Values from experiment

[experimental] Si (for N): defect level below the conduction band = 0.19 eV
[experimental] GaP (isoelectronic trap, for Cd-O pair): defect level below the conduction band = 0.4 eV
[experimental] SiO2 (amorphous, film, electron trapped at neutral vacancy, approximate, without lattice relaxation, for O vacancy): defect level below the conduction band = 1 eV
[experimental] ZnO (acceptor, for Cu): defect level below the conduction band = 0.17 eV
[experimental] KBr (thermal ionization energy of F' centre, from thermal lifetime, for F' centre (anion vacancy with two electrons)): defect level below the conduction band = 0.34 eV
[experimental] Si (donor, substitutional, implanted, annealed 700-800 C, for Sb): defect level below the conduction band = 0.039 eV
[experimental] Si (electron trap, substitutional Pt, for Pt): defect level below the conduction band = 0.23 eV
[experimental] Si (donor, substitutional, for Pt): defect level below the conduction band = 0.85 eV